Measured properties

NiO (film, 1s, lattice oxide component in nonstoichiometric NiOx film, for O) | lab-measured | core-level binding energy 529.2 eV
ZnIn2S4 (layered, 4d5/2, relative to valence band maximum, for In, 298 K) | lab-measured | core-level binding energy 17.77 eV